Laboratory data

formula, source, effective paramagnetic moment [μB]
"FeS (P63/mmc, NiAs type, for Fe)", lab-measured, 5.18
USb (for U), lab-measured, 3.64
Ni(N2H4)2SO3 (for Ni), lab-measured, 3.2
ErAs (for Er), lab-measured, 9.6
K3Cr(CN)6 (for Cr), lab-measured, 3.72
"Rb2CrBr4 (approximate, room-temperature value, not Curie-Weiss fit, for Cr, 295 K)", lab-measured, 4.2
Rb2NaMnF6 (for Mn), lab-measured, 4.98
"MnSO4 (for Mn, 77 to 660 K)", lab-measured, 5.88
Tb2PdSi3 (for Tb), lab-measured, 9.7
"U0.5Ho0.5Ga2 (P6/mmm, AlB2 type, average over U and Ho atoms)", lab-measured, 7.92
"CoF2(H2O)4 (for Co, 77 to 323 K)", lab-measured, 5.2
CoSO4(H2O)7 (for Co), lab-measured, 5.06
"Mn3SbN (polycrystal, antiperovskite, for Mn)", lab-measured, 1.28
"MnSO4 (from susceptibility at a single temperature, for Mn, 292 K)", lab-measured, 5.85
"RbMnF4 (from Curie-Weiss law, for Mn)", lab-measured, 4.98
"CeCuSn (P63/mmc, CaIn2 type, for Ce)", lab-measured, 2.59